Experimental results

Task: give the experimental result for Mn3PtN.
Answer: magnetic order antiferromagnetic

Task: give the experimental result for Ba2FeMoO6 (ordered perovskite).
Answer: magnetic order ferrimagnetic

Q: What magnetic order has been measured for NiFe0.3Cr1.7O4 (spinel, Yafet-Kittel type, non-collinear, 4.2 K)?
A: ferrimagnetic.

Task: give the experimental result for InCrO3 (orthorhombic).
Answer: magnetic order antiferromagnetic

Q: What magnetic order has been measured for CeB6 (cubic)?
A: antiferromagnetic.

Task: give the experimental result for CaCrO3 (orthorhombic perovskite, with weak ferromagnetic component).
Answer: magnetic order antiferromagnetic

Q: What magnetic order has been measured for Mn5Si3?
A: antiferromagnetic.

Task: give the experimental result for UBi.
Answer: magnetic order antiferromagnetic

Task: give the experimental result for Ni3Fe (fcc).
Answer: magnetic order ferromagnetic

Q: What magnetic order has been measured for Ni55Fe20Al25 (martensite, annealed at 1100 C and quenched, 5 K)?
A: ferromagnetic.

Q: What magnetic order has been measured for YBa2Cu3O6.1 (powder, tetragonal, ordering of Cu2 ions in copper-oxygen planes)?
A: antiferromagnetic.

Q: What magnetic order has been measured for Mn0.99CoGe1.01 (Pnma, polycrystal, TiNiSi type)?
A: ferromagnetic.

Q: What magnetic order has been measured for NaV2O4 (incommensurate, helical structure proposed, 4.2 K)?
A: antiferromagnetic.

Task: give the experimental result for La0.7Sr0.25K0.05MnO3 (perovskite).
Answer: magnetic order ferromagnetic

Q: What magnetic order has been measured for Fe3Si (Mn3Si type)?
A: ferromagnetic.

Task: give the experimental result for HfFe2.
Answer: magnetic order ferromagnetic

Task: give the experimental result for TbB6.
Answer: magnetic order antiferromagnetic

Q: What magnetic order has been measured for Mn3Zn0.93N?
A: antiferromagnetic.

Task: give the experimental result for GdCo10Fe2B6 (R-3m).
Answer: magnetic order ferrimagnetic

Task: give the experimental result for Sr(Cu0.96Zn0.04)2O3.
Answer: magnetic order antiferromagnetic

Q: What magnetic order has been measured for ErRh4B4 (below reentrant transition)?
A: ferromagnetic.

Q: What magnetic order has been measured for LaFeAsO (stripe type)?
A: antiferromagnetic.

Q: What magnetic order has been measured for Fe2P (P-62m, hexagonal)?
A: ferromagnetic.

Task: give the experimental result for Ba2Co2Fe28O46 (X-type hexaferrite).
Answer: magnetic order ferrimagnetic